Experimental results

Experiments find that NaAl(SO4)2 (monoclinic) has a unit cell of a = 7.897 Å, b = 5.003 Å, c = 7.108 Å. Experiment gives Ca (Fm-3m, fcc) a unit cell of a = 5.575 Å. Experiments find that Ca3Co3.9Ru0.1O9 (ceramic, misfit-layered, nominal composition) has a unit cell of a = 4.834 Å, c = 10.851 Å. Experiment gives ZrSi2 a unit cell of a = 3.71 Å, b = 14.73 Å, c = 3.66 Å. Experiment gives CsCuZnS2 (tetragonal) a unit cell of a = 4.012 Å, c = 14.082 Å. Experiments find that TbMn2O5 (298 K) has a unit cell of a = 7.34 Å, b = 8.51 Å, c = 5.69 Å. Experiment gives UO2(NO3)2(H2O)2 a unit cell of a = 14.124 Å, b = 8.432 Å, c = 7.028 Å. Experiments find that BiVO4 (monoclinic scheelite, I2/b setting) has a unit cell of a = 5.194 Å, b = 5.09 Å, c = 11.697 Å. Experiments find that Fe7C3 (P63mc, hexagonal P6_3mc, metastable phase) has a unit cell of a = 6.882 Å, c = 4.54 Å. Experiments find that YCo3B2 (P6/mmm, 298 K) has a unit cell of a = 5.033 Å. Experiment gives CaCu2Si2 (I4/mmm, ThCr2Si2 type) a unit cell of a = 4.04 Å, c = 10 Å. Experiment gives SnTe (Fm-3m, NaCl type (B1)) a unit cell of a = 6.285 Å. Experiments find that Na2NiSnO4 (R-3m, NaFeO2 type) has a unit cell of a = 3.1 Å, c = 16.11 Å. Experiments find that Fe3N (ε, hexagonal close-packed Fe subcell, 293 K) has a unit cell of a = 2.719 Å, c = 4.381 Å. Experiments find that Y2Co3Ge5 (U2Co3Si5 type) has a unit cell of a = 9.642 Å, b = 11.79 Å, c = 5.707 Å. Experiments find that Ca4La6(SiO4)6(OH)2 (apatite) has a unit cell of a = 9.66 Å, c = 7.12 Å. Experiment gives Sr2GeSe4 (orthorhombic) a unit cell of a = 10.284 Å, b = 10.543 Å, c = 7.411 Å. Experiments find that CaSO4 (anhydrite) has a unit cell of a = 6.238 Å, b = 6.991 Å, c = 6.996 Å. Experiments find that Sb2S3 (powder, orthorhombic) has a unit cell of a = 11.195 Å, b = 11.279 Å, c = 3.827 Å. Experiment gives Pd9Te4 (monoclinic) a unit cell of a = 7.458 Å, b = 13.938 Å, c = 8.839 Å. Experiment gives TaBe12 (I4/mmm, ThMn12 type) a unit cell of a = 7.334 Å, c = 4.267 Å. Experiments find that ZrI3 (β-TiCl3 type) has a unit cell of c = 6.67 Å. Experiments find that Nd1.093Fe4B4 (298 K) has a unit cell of a = 7.117 Å. Experiments find that Cr3C2 (orthorhombic) has a unit cell of a = 11.46 Å, b = 5.52 Å, c = 2.81 Å.